| compound | unit cell, measured |
|---|---|
| Pd3P0.80 (cementite type) | a = 5.702 Å, b = 7.537 Å, c = 5.119 Å |
| CeSb0.92Te0.05 (Fm-3m, rocksalt) | a = 6.426 Å |